By experiment, one obtains for K3Fe10S14 (I4/mmm, at 640 nm, bartonite, R2 polarisation, natural mineral) a reflectance of 25.1 %.

By experiment, one obtains for FeTiO3 (ilmenite, white light, natural mineral, mean value) a reflectance of 19.4 %.

Measurements on FeSb2S4 (at 640 nm, berthierite, R1, polished section) yield a reflectance of 32 %.

By experiment, one obtains for Cu3AsS4 (at 546 nm, enargite, natural mineral, As partly replaced by Sb, least principal value) a reflectance of 24.7 %.

Measurements on Te (at 580 nm, tellurium, R1 of bireflectance pair, polished section) yield a reflectance of 56.6 %.

Measurements on Ag4MnSb2S6 (P21/c, at 700 nm, samsonite, R1, lower value of anisotropic polished section) yield a reflectance of 25.6 %.

Measurements on Bi (at 589.3 nm, derived from measured optical constants) yield a reflectance of 65 %.

Measurements on MgF2 (at 2000 nm, polished surface) yield a reflectance of 3 %.

By experiment, one obtains for Ca4Al2Fe2O10 (at 589 nm, brownmillerite, maximum of anisotropic reflectance) a reflectance of 12.3 %.

By experiment, one obtains for Pb2.22Cu0.19Sb1.17Bi0.62S5 (Pnma, at 580 nm, jaskolskiite, R2, higher of two polarisations) a reflectance of 41.5 %.

By experiment, one obtains for Pd2Sb (Cmc21, at 650 nm, naldrettite, R2, in air) a reflectance of 60.1 %.

By experiment, one obtains for Zn (at 589 nm, along c) a reflectance of 81.5 %.